Experimental results

According to lab measurements, ZnSe (F-43m, zincblende, typical moderately doped material, 300 K) has an electron mobility of 500 cm²/(V s).
In the laboratory, Ce2.92S4 (2e+21 carriers per cm³, n-type, heavily doped by cerium excess) shows an electron mobility of 3 cm²/(V s).
According to lab measurements, Ag2Te (Fm-3m, β) has an electron mobility of 1100 cm²/(V s).
According to lab measurements, SiC (P63mc, film, 5.5e+15 carriers per cm³, 6H, n-type, N-doped epilayer, Hall) has an electron mobility of 366 cm²/(V s).
In the laboratory, SnO2 (film, best degenerate n-type polycrystalline TCO film, electron density above 1e20 cm-3) shows an electron mobility of 15 cm²/(V s).
According to lab measurements, GaAs (n-type sulfur-implanted layer, dose 2e13 cm-2, annealed 2-3 h at 850 C, Hall) has an electron mobility of 5000 cm²/(V s).
In the laboratory, LiTi1.005S2 (Hall, 298 K) shows an electron mobility of 1.9 cm²/(V s).
In the laboratory, Ga0.47In0.53As (weak doping limit, 300 K) shows an electron mobility of 11000 cm²/(V s).
According to lab measurements, GaAs (film, n-type epitaxial, highest value measured, Hall, 52 K) has an electron mobility of 103000 cm²/(V s).
According to lab measurements, CuInS2 (I-42d, chalcopyrite, n-type) has an electron mobility of 300 cm²/(V s).
According to lab measurements, ZnO (film, 2.3e+18 carriers per cm³, n-type, epitaxial on sapphire, deposited at 550 C, in the basal plane, Hall, 300 K) has an electron mobility of 13.3 cm²/(V s).
In the laboratory, PbS (300 K) shows an electron mobility of 640 cm²/(V s).
According to lab measurements, Si (Fd-3m, diamond, high purity, drift, 300 K) has an electron mobility of 1360 cm²/(V s).
In the laboratory, SnO2 (film, 4.6e+20 carriers per cm³, F-doped, spray-deposited, Hall) shows an electron mobility of 27.7 cm²/(V s).
In the laboratory, GaN (film, 6.4e+16 carriers per cm³, n-type, MBE on sapphire) shows an electron mobility of 212 cm²/(V s).
According to lab measurements, SiC (P63mc, 1e+16 carriers per cm³, 6H, n-type, carriers is donor density, in the basal plane, 300 K) has an electron mobility of 400 cm²/(V s).